Experimental results

By experiment, one obtains for Pb(UO2)2(VO4)2(H2O)5 (Pbcn, curienite, calculated from X-ray cell) a density of 4.94 g/cm³. By experiment, one obtains for Zr (given as specific gravity) a density of 6.506 g/cm³.